Laboratory data

Ba2TbBi0.5Sb0.5O6 (polycrystal, cubic double perovskite, citrate pyrolysis sample, mixed Tb3+/Tb4+, for Tb) by measurement -> effective paramagnetic moment 8.9 μB
K2Cr(SO4)2(H2O)2 (for Cr, 300 K) by measurement -> effective paramagnetic moment 4.8 μB
MoBr3 (for Mo, 298 K) by measurement -> effective paramagnetic moment 1.2 μB
PuGa3 (R-3m, rhombohedral, modified Curie-Weiss fit, for Pu) by measurement -> effective paramagnetic moment 0.8 μB
PuH2 (Fm-3m, CaF2 type, for Pu) by measurement -> effective paramagnetic moment 0.96 μB
ThMn2Ge2 (I4/mmm, tetragonal, for Mn) by measurement -> effective paramagnetic moment 2.4 μB
YbCo2Zn19.74Cd0.26 (for Yb, along [111], 100 to 300 K) by measurement -> effective paramagnetic moment 4.5 μB
Sm2S3 (β, for Sm) by measurement -> effective paramagnetic moment 1.5 μB
EuMg2 (P63/mmc, C14, for Eu) by measurement -> effective paramagnetic moment 7.9 μB
PrB6 (for Pr, 15 to 298 K) by measurement -> effective paramagnetic moment 3.6 μB
UO2 (Fm-3m, fluorite, paramagnetic region, for U) by measurement -> effective paramagnetic moment 3.2 μB
V3O5 (above the metal-insulator transition, for V) by measurement -> effective paramagnetic moment 2.5 μB
UO2 (from Curie-Weiss behaviour, for U) by measurement -> effective paramagnetic moment 3.3 μB
Ce3Cu4P4O2 (high-temperature fit, for Ce) by measurement -> effective paramagnetic moment 2.3 μB
CePdSn (Pnma, TiNiSi type, for Ce) by measurement -> effective paramagnetic moment 2.7 μB
ErPd2Si2 (for Er) by measurement -> effective paramagnetic moment 9.7 μB
GdB6 (for Gd) by measurement -> effective paramagnetic moment 7.8 μB
Mn0.56Rh0.44 (for Mn) by measurement -> effective paramagnetic moment 2.9 μB
V2O3 (R-3c, corundum, from room-temperature susceptibility, for V, 293 K) by measurement -> effective paramagnetic moment 1.5 μB
YbAlO3 (powder, Curie-Weiss fit above 700 K, for Yb) by measurement -> effective paramagnetic moment 4.5 μB
K3FeF6 (for Fe) by measurement -> effective paramagnetic moment 5.5 μB
Fe (δ, for Fe) by measurement -> effective paramagnetic moment 3.1 μB
TbH1.95 (for Tb) by measurement -> effective paramagnetic moment 9.8 μB
Na3CoF6 (high-spin Co3+, for Co) by measurement -> effective paramagnetic moment 5.4 μB